{"formula": "SrRuO3 (Pnma, orthorhombic perovskite, approximate)", "source": "measured", "Curie temperature [K]": 160}
{"formula": "Er6(Fe0.5Mn0.5)23 (onset of magnetic broadening, agrees with bulk magnetization)", "source": "measured", "Curie temperature [K]": 60}
{"formula": "CrO2 (powder, compressed stoichiometric powder)", "source": "measured", "Curie temperature [K]": 386.5}
{"formula": "Co2MnGe (bulk)", "source": "measured", "Curie temperature [K]": 905}
{"formula": "Pt0.95Co0.05 (polycrystal, magnetic ordering temperature, approximate)", "source": "measured", "Curie temperature [K]": 96}
{"formula": "NiCr0.3Fe1.7O4 (ceramic, nanocrystalline)", "source": "measured", "Curie temperature [K]": 762}
{"formula": "Co (fcc)", "source": "measured", "Curie temperature [K]": 1390}
{"formula": "Dy (bulk, 99.95% pure; transition from antiferromagnetic to ferromagnetic)", "source": "measured", "Curie temperature [K]": 92}
{"formula": "Sm3Fe5O12 (Ia-3d, garnet)", "source": "measured", "Curie temperature [K]": 565}
{"formula": "Pd0.969Fe0.031 (Fm-3m, polycrystal, fcc, nominal composition, quenched)", "source": "measured", "Curie temperature [K]": 114.6}
{"formula": "TbMn2Ge2 (low-temperature ferromagnetic phase; antiferromagnetic above this)", "source": "measured", "Curie temperature [K]": 110}
{"formula": "ErFe1.4Mn0.6H4.25", "source": "measured", "Curie temperature [K]": 160}
{"formula": "Ce0.8Pr0.2Al2 (in a field of 19 kOe)", "source": "measured", "Curie temperature [K]": 11}
{"formula": "La0.8Ba0.2Mn0.85Fe0.15O3", "source": "measured", "Curie temperature [K]": 158.24}
{"formula": "La0.6Nd0.2Na0.2MnO3", "source": "measured", "Curie temperature [K]": 295}
{"formula": "Tb3Fe5O12 (garnet, ferrimagnetic Néel temperature)", "source": "measured", "Curie temperature [K]": 568}